Mg48Si34O85(OH)62 (antigorite, 298 K) | experimental | heat capacity 4435 J/(mol K)
C (graphite, natural Ceylon graphite, 0.38% ash, 284 K) | experimental | heat capacity 8.061 J/(mol K)
W (nominal value for 0-1000 C) | experimental | heat capacity 23.9 J/(mol K)
MgAl2O4 (spinel) | experimental | heat capacity 120 J/(mol K)